Values from experiment

composition & method & density [g/cm³] \\
\hline
CaAl2SiO6 (Ca-Tschermak's pyroxene) & experiment & 3.44 \\
AmO2 (cubic, 298 K) & experiment & 11.68 \\